{"formula": "DyCo1.8Ga1.2 (P63/mmc, CeNi3 type)", "source": "lab-measured", "unit cell": "a = 5.08 Å, c = 16.34 Å"}